As measured, In (polycrystal, 93 to 293 K) is found to have a linear thermal expansion coefficient of 26.7 10⁻⁶/K.
BaZr0.1Ce0.7Y0.1Yb0.1O3 (perovskite, oxygen-deficient (O3-delta), in Ar, humidity not indicated, 993 to 1373 K) was studied experimentally, and its linear thermal expansion coefficient equals 9.07 10⁻⁶/K.
As measured, ZnSe (CVD material, 473 K) is found to have a linear thermal expansion coefficient of 8.3 10⁻⁶/K.
As (rhombohedral, along c, 293 to 673 K) was studied experimentally, and its linear thermal expansion coefficient equals 47.2 10⁻⁶/K.
As measured, CuI (303 to 348 K) is found to have a linear thermal expansion coefficient of 24.4 10⁻⁶/K.
As measured, C (P63/mmc, graphite, pseudo-crystal pyrolytic graphite, along c, 798 K) is found to have a linear thermal expansion coefficient of 29 10⁻⁶/K.
As measured, ZrC0.97 (298 to 1273 K) is found to have a linear thermal expansion coefficient of 7.01 10⁻⁶/K.
As measured, KI is found to have a linear thermal expansion coefficient of 42 10⁻⁶/K.
As measured, C (Fd-3m, film, diamond, polycrystalline film, 303 to 623 K) is found to have a linear thermal expansion coefficient of 2.5 10⁻⁶/K.
KCl (800 K) was studied experimentally, and its linear thermal expansion coefficient equals 52.45 10⁻⁶/K.
As measured, Al (approximate value, 298 K) is found to have a linear thermal expansion coefficient of 25 10⁻⁶/K.
La0.7Sr0.3Cr0.8Ti0.2O3 (ceramic) was studied experimentally, and its linear thermal expansion coefficient equals 10.7 10⁻⁶/K.
As measured, SiO2 (low tridymite, 298 K) is found to have a linear thermal expansion coefficient of 21 10⁻⁶/K.
Pd (Fm-3m, fcc, 298 to 1273 K) was studied experimentally, and its linear thermal expansion coefficient equals 13.95 10⁻⁶/K.
CaCO3 (aragonite, along c) was studied experimentally, and its linear thermal expansion coefficient equals 32 10⁻⁶/K.
As measured, Si3N4 (ceramic, hot-pressed, typical value) is found to have a linear thermal expansion coefficient of 2.5 10⁻⁶/K.
SiC (ceramic, β, sintered) was studied experimentally, and its linear thermal expansion coefficient equals 4.1 10⁻⁶/K.
Ni (polycrystal, 99.9% pure, annealed, 273 to 373 K) was studied experimentally, and its linear thermal expansion coefficient equals 13.3 10⁻⁶/K.
As measured, CaZrO3 (monoclinic, 298 to 1273 K) is found to have a linear thermal expansion coefficient of 10.46 10⁻⁶/K.
As measured, Fe2SiO4 (fayalite, along a) is found to have a linear thermal expansion coefficient of 9.9 10⁻⁶/K.
LaCrO3 (below the 240-290 C phase transition, 298 to 513 K) was studied experimentally, and its linear thermal expansion coefficient equals 6.7 10⁻⁶/K.
As measured, SiO2 (amorphous, film, plasma-enhanced CVD film) is found to have a linear thermal expansion coefficient of 2.3 10⁻⁶/K.
As measured, LiNbO3 (hexagonal, along c) is found to have a linear thermal expansion coefficient of 4.1 10⁻⁶/K.
As measured, Th (800 K) is found to have a linear thermal expansion coefficient of 14.2 10⁻⁶/K.